Reported measurements

## Cu2Pb2(SeO4)(SeO3)(OH)4 (schmiederite)
Experimental results
unit cell: b = 5.712 Å

## CuInS2 (I-42d, chalcopyrite, 300 K)
Experimental results
unit cell: a = 5.545 Å, c = 11.08 Å

## Al2TiO5 (pseudobrookite, Cmcm setting)
Experimental results
unit cell: b = 9.436 Å

## Bi2Sr2Ca5Cu6O16 (film, Bi-2256)
Experimental results
unit cell: c = 56.35 Å

## Rb2Mo6Se6 (P63/m)
Experimental results
unit cell: a = 9.27 Å, c = 4.48 Å

## MgNH (P6322, hexagonal)
Experimental results
unit cell: a = 11.574 Å, c = 3.681 Å

## NbSe2 (P63/mmc, 2H)
Experimental results
unit cell: a = 3.45 Å

## MnS (β, cF8)
Experimental results
unit cell: a = 5.6 Å

## KPO3 (HT (high-temperature form), Bbmm setting)
Experimental results
unit cell: a = 12.94 Å, b = 4.54 Å, c = 5.92 Å

## K2PbFe(NO2)6 (J2_1 or related)
Experimental results
unit cell: a = 10.33 Å

## Gd2Co3Ga9 (Y2Co3Ga9 type)
Experimental results
unit cell: a = 12.777 Å, b = 7.377 Å, c = 9.46 Å

## GdCr3S6 (orthorhombic)
Experimental results
unit cell: b = 10.95 Å

## Ca3Al2O6 (cubic)
Experimental results
unit cell: a = 15.22 Å

## H2 (hexagonal close packing of H2 molecules)
Experimental results
unit cell: a = 3.75 Å, c = 6.12 Å

## Ni50Mn36Sn14 (Fm-3m, L2_1 austenite)
Experimental results
unit cell: a = 5.988 Å

## Ni12.5Al7.0Si4.5O32 (phase III, β-Co2SiO4 type)
Experimental results
unit cell: a = 5.665 Å, b = 11.455 Å, c = 8.101 Å

## NdAuSn (P63/mmc, powder, CaIn2 type)
Experimental results
unit cell: a = 4.7 Å, c = 7.59 Å

## TlPbI3 (orthorhombic)
Experimental results
unit cell: a = 4.62 Å, b = 14.9 Å, c = 11.9 Å

## H2O (P41212, ice III, quenched, metastable at 1 atm, 98 K)
Experimental results
unit cell: a = 6.73 Å, c = 6.83 Å

## Ba4Ti2Na(NaMn)Ti(Si2O7)2(SO4)(PO4)O2(O(OH)) (innelite, triclinic, setting with alpha 99, beta 95, gamma 90 deg)
Experimental results
unit cell: a = 5.38 Å, b = 7.14 Å, c = 14.76 Å

## GdSrMnO4 (I4/mmm, K2NiF4 type)
Experimental results
unit cell: a = 3.754 Å, c = 12.87 Å

## RuO2 (P42/mnm, tetragonal)
Experimental results
unit cell: a = 4.491 Å, c = 3.106 Å

## Na3.7Sn
Experimental results
unit cell: a = 9.82 Å, b = 5.57 Å, c = 22.79 Å

## KMnF3 (I4/mcm, tetragonal, below Tc1, pseudocubic perovskite subcell, 112 K)
Experimental results
unit cell: a = 4.158 Å, c = 4.181 Å

## Sr2GeS4
Experimental results
unit cell: a = 8.231 Å, b = 6.729 Å, c = 6.672 Å

## Ni(NH3)6Br2 (Fm-3m, K2PtCl6 type (J1_1))
Experimental results
unit cell: a = 10.4 Å

## ErFe4B (P6/mmm, CeCo4B type, 298 K)
Experimental results
unit cell: c = 6.998 Å

## Y(OH)2Cl (2s orthorhombic Ln(OH)2Cl type)
Experimental results
unit cell: a = 6.244 Å

## B13P2 (B4C type)
Experimental results
unit cell: a = 5.984 Å, c = 11.85 Å

## Re (hex)
Experimental results
unit cell: a = 2.76 Å

## GaN
Experimental results
unit cell: a = 3.19 Å, c = 5.18 Å

## Na4Rb2P6O18(H2O)6
Experimental results
unit cell: a = 7.532 Å, b = 9.752 Å, c = 8.73 Å